Measurements on In0.53Ga0.47As (lattice matched, InGaAs grown on InP, with InP, InP's edge is higher) yield a size of the conduction band offset of 203 meV.
Measurements on ZnSe (with CdSe) yield a size of the conduction band offset of 826 meV.
By experiment, one obtains for In0.53Ga0.47As (with In0.52Al0.48As) a size of the conduction band offset of 510 meV.
By experiment, one obtains for Zn0.85Cd0.15Se (film, pseudomorphic strained layers on relaxed ZnSe, with Zn0.84Mn0.16Se) a size of the conduction band offset of 208 meV.